Experimental results

composition	density (lab-measured) [g/cm³]
PbS (Fm-3m, galena)	7.43
PuSi2 (β, hexagonal β-USi2 type)	9.18
Ti (293 K)	4.528
SiO2 (quartz, given as specific gravity)	2.6
Al4Si4O10(OH)8(H2O)4 (halloysite, calculated from unit cell)	2.12
Pb4Ag6Sb6S16 (diaphorite)	6.026
Cu2Se (P42/n, bellidoite, calculated from X-ray cell)	7.01
SnO	6.4
NaNO2	2.17
GaPO4 (tetragonal)	3.27
SiC (carborundum)	3.17
ZrO2 (baddeleyite, approximate, natural mineral)	5.73
Bi2Te3 (tetradymite)	7.7
NH3 (solid, 194 K)	0.817
Cu (commercial-purity copper)	8.95
Pb5(PO4)2(CrO4)2(H2O) (P21/m, embreyite, X-ray density)	6.41
Fe3O4 (magnetite, specific gravity of natural mineral)	5.2
Na0.62WO3 (perovskite)	7.44
La6(BN3)O6 (orthorhombic, calculated from X-ray cell)	6.437
NH4N(NO2)2 (solid)	1.82
Pb2CO3Cl2 (phosgenite, printed as specific gravity)	6.1
Mo (polycrystal, stress relieved)	10.22
CrCl3 (hexagonal, 298 K)	2.87
Pb5Sb8S17 (plagionite)	5.56